Reported measurements

Ni80P20 (amorphous, film, electroless film, transversely isotropic, axis 3 = growth direction, 303 K) by measurement -> elastic constant C13 30 GPa
Mg0.94Fe0.06SiO3 (orthorhombic pyroxene, 298 K) by measurement -> elastic constant C13 50 GPa
GaN (hexagonal) by measurement -> elastic constant C13 114 GPa
CdSe (P63mc, B4 (α-ZnS type), 298 K) by measurement -> elastic constant C13 39 GPa
SiC (hexagonal, 298 K) by measurement -> elastic constant C13 56 GPa
U (alpha, 293 K) by measurement -> elastic constant C13 22 GPa
BaB2O4 (β (trigonal), 298 K) by measurement -> elastic constant C13 49 GPa
LiTaO3 by measurement -> elastic constant C13 84 GPa
Be2SiO4 (phenacite, 298 K) by measurement -> elastic constant C13 136 GPa
ZnO by measurement -> elastic constant C13 105 GPa
Ba2NaNb5O15 (orthorhombic mm2, constant electric field) by measurement -> elastic constant C13 50 GPa
ZnO (hexagonal, constant E, 298 K) by measurement -> elastic constant C13 105 GPa
LiTaO3 (constant field, 298 K) by measurement -> elastic constant C13 80 GPa
Mg2SiO4 (forsterite) by measurement -> elastic constant C13 68 GPa
In (I4/mmm, tetragonal, In type) by measurement -> elastic constant C13 41 GPa
NaMgF3 (orthorhombic perovskite, 298 K) by measurement -> elastic constant C13 45 GPa
Ti (hexagonal, 298 K) by measurement -> elastic constant C13 69 GPa
Gd (hexagonal, 298 K) by measurement -> elastic constant C13 21 GPa
La2CuO4 (298 K) by measurement -> elastic constant C13 73 GPa
SmAlO3 (orthorhombic perovskite, orthorhombic axes, Pbnm setting) by measurement -> elastic constant C13 147 GPa
YLiF4 (tetragonal, 298 K) by measurement -> elastic constant C13 53 GPa
Pr (P63/mmc, α, double close-packed hexagonal, 300 K) by measurement -> elastic constant C13 14 GPa
Be by measurement -> elastic constant C13 14 GPa
Ag3AsS3 (R3c, proustite, 298 K) by measurement -> elastic constant C13 30 GPa